Measured properties

When Cu2O (bulk) is measured, the band gap is 2.0 eV.
Researchers measured AlN (P63mc, wurtzite, direct, single-particle gap without exciton binding, Γ7c-Γ7+v, 298 K) and found that its band gap is 5.99 eV.
When GaP (indirect, X valley, extrapolated to 0 K, 0 K) is measured, the band gap is 2.35 eV.
Researchers measured GaAs (film, exciton feature at the band edge, GaAs in a PIN GaAs/AlGaAs structure, electroreflectance, 77 K) and found that its band gap is 1.5 eV.
Researchers measured SiC (P63mc, 6H, indirect, 0 K) and found that its band gap is 2.92 eV.
When GaAs (low temperature, exciton energy plus binding energy, exciton spectroscopy) is measured, the band gap is 1.52 eV.
Researchers measured CdSe (P63mc, wurtzite, direct, 300 K) and found that its band gap is 1.75 eV.
Researchers measured AlSb (cubic, 298 K) and found that its band gap is 1.6 eV.
Researchers measured AgGaO2 (α, delafossite) and found that its band gap is 2.38 eV.
Researchers measured Ag2Se (direct, 298 K) and found that its band gap is 0.15 eV.
When CaF2 is measured, the band gap is 12.1 eV.
Researchers measured (BN)0.05(C2)0.95 (film, hexagonal, approximate, from intrinsic regime above about 350 K, p-type, Hall carrier concentration) and found that its band gap is 0.09 eV.